Values from experiment

composition & method & density [g/cm³] \\
\hline
TlYTe2 (R-3m, α-NaFeO2 type) & experiment & 6.49 \\
Ca(OH)2 (given as specific gravity) & experiment & 2.24 \\
FeGe2 (I4/mcm, tetragonal) & experiment & 7.7 \\
Ag3AuS2 (uytenbogaardtite) & experiment & 8.3 \\
FeO (wustite) & experiment & 5.86 \\
NbSe3 (Pm, monoclinic) & experiment & 6.406 \\
AgNa(NO2)2 (Fdd2, II, 298 K) & experiment & 3.26 \\
BeAl2O4 (chrysoberyl, flux-grown synthetic alexandrite) & experiment & 3.73 \\
NaCrSi2O6 (kosmochlor, given as specific gravity) & experiment & 3.6 \\
Y2S3 (monoclinic) & experiment & 3.91 \\
FeMo & experiment & 9 \\
Ca3La2Sn3S12 (hexagonal, calculated from X-ray cell) & experiment & 4.118 \\
P4S3 (crystal or theoretical maximum density) & experiment & 2.08 \\
Gd3Al5O12 (Ia-3d, garnet) & experiment & 5.95 \\
TiN (fcc) & experiment & 5.39 \\
CoCl2 (298 K) & experiment & 3.35 \\